Measured properties

[measured] InN (P63mc, wurtzite, direct, 300 K): band gap = 0.68 eV
[measured] AlSb (lightly doped, 300 K): band gap = 1.6 eV
[measured] GaN (film, cubic (β), on MgO, electron concentration at least 1e18 cm-3, excitonic effects neglected, modulated photoreflectance, 300 K): band gap = 3.23 eV
[measured] AlN (2H, 300 K): band gap = 6.2 eV
[measured] PbS (300 K): band gap = 0.42 eV
[measured] PbTe (low temperature, value not stated; from injection laser data): band gap = 0.19 eV
[measured] Mg0.37Zn0.63O (P63mc, film, wurtzite): band gap = 4.28 eV
[measured] Cu2O (298 K): band gap = 2.17 eV
[measured] ZnIn2S4 (layered, E perpendicular to c, absorption, 300 K): band gap = 2.87 eV
[measured] In(OH)3 (film, chemical-bath-deposited buffer layer): band gap = 5.1 eV
[measured] CdSiP2 (approximate value): band gap = 2.4 eV
[measured] MoSe2 (P63/mmc, indirect, bulk, approximate): band gap = 1.1 eV
[measured] HfO2: band gap = 5.93 eV
[measured] CaFe2O4: band gap = 1.9 eV
[measured] PdP2: band gap = 0.65 eV
[measured] Ga2O3 (β, monoclinic, approximate): band gap = 4.8 eV
[measured] AlAs (F-43m, zincblende, indirect): band gap = 2.24 eV
[measured] KPbBiSe3 (cubic): band gap = 0.58 eV
[measured] InP0.577Sb0.423 (photoluminescence and absorption): band gap = 0.45 eV
[measured] Bi2Se3 (approximate, n-type, ARPES): band gap = 0.3 eV
[measured] Si (linearly extrapolated to 0 K from high-temperature intrinsic carrier concentration, Hall effect and conductivity, 0 K): band gap = 1.21 eV
[measured] Sc2O3: band gap = 6.0 eV
[measured] SiC (P63mc, 4H, extrapolated to 0 K, Varshni fit, 0 K): band gap = 3.26 eV
[measured] BN (P63/mmc, hexagonal, indirect): band gap = 5.96 eV
[measured] In2O3 (cubic, Mn2O3 type): band gap = 3.1 eV
[measured] SnSe2 (indirect, bulk): band gap = 1.0 eV
[measured] Bi2S3 (Pnma, orthorhombic): band gap = 1.25 eV
[measured] BN (P63/mmc, hexagonal, approximate value): band gap = 5.5 eV
[measured] AgGaS2 (I-42d, chalcopyrite, direct): band gap = 2.63 eV